As measured, GaN (hexagonal) is found to have a unit cell of a = 3.188 Å, c = 5.185 Å.

CuS2 (Pa-3, pyrite, synthesized under high pressure) was studied experimentally, and its unit cell equals a = 5.79 Å.